Experimental results

- TiC (pore-free): density (measured) 4.93 g/cm³
- Na (Im-3m, bcc, 298 K): density (measured) 0.9674 g/cm³
- Ca3Si(OH)6(CO3)(SO4)(H2O)12 (thaumasite): density (measured) 1.91 g/cm³
- AgCl (Fm-3m): density (measured) 5.578 g/cm³
- CaO (theoretical (pore-free) density): density (measured) 3.35 g/cm³
- Eu3Fe5O12 (garnet, 298 K): density (measured) 6.28 g/cm³
- KCu3(SO4)2OCl (Pna21, kamchatkite, calculated from X-ray cell): density (measured) 3.58 g/cm³
- PbFe3(PO4)(SO4)(OH)6 (corkite, calculated from lattice parameters): density (measured) 4.309 g/cm³
- Se (red): density (measured) 4.46 g/cm³
- Ca2Al2Mn(SiO4)(Si2O7)O(OH) (piemontite): density (measured) 3.4 g/cm³
- Ba3(PO4)2 (Eu-doped): density (measured) 5.25 g/cm³
- Sr (hcp, 521 K): density (measured) 2.55 g/cm³
- Sc (P63/mmc, alpha, hcp, 298 K): density (measured) 2.992 g/cm³
- Pt12Si5 (P4/n, α, high-temperature, Pt12Si5 type): density (measured) 16.83 g/cm³
- Na4ZrSi6O15(OH)2(H2O) (Pnc2, terskite, calculated from X-ray cell): density (measured) 2.74 g/cm³
- Gd2O2S (Pr, Ce, F-doped scintillator): density (measured) 7.3 g/cm³
- KF (Fm-3m, carobbiite, calculated from X-ray cell): density (measured) 2.524 g/cm³
- CuBr: density (measured) 5 g/cm³
- AlN (point group 6mm): density (measured) 3.26 g/cm³
- CaSiO3 (pseudowollastonite): density (measured) 2.905 g/cm³
- N2 (solid, 63 K): density (measured) 0.954 g/cm³
- Hf (α, hcp, 293 K): density (measured) 13.1 g/cm³
- AgBr: density (measured) 6.476 g/cm³
- PbSe (clausthalite): density (measured) 8.269 g/cm³
- Na5Al3(AsO3(OH))4(AsO2(OH)2)2(SO4)2(H2O)4 (juansilvaite, calculated from X-ray cell): density (measured) 3.005 g/cm³
- AgBr (bromargyrite): density (measured) 6.3 g/cm³
- InI (orthorhombic, 298 K): density (measured) 5.32 g/cm³
- Ba: density (measured) 3.7 g/cm³
- CaSiO3 (β, wollastonite, triclinic): density (measured) 2.915 g/cm³
- BeB6 (theoretical density): density (measured) 2.33 g/cm³
- Pb (given as specific gravity): density (measured) 11.33 g/cm³
- UBi (Fm-3m, sodium chloride structure): density (measured) 11.52 g/cm³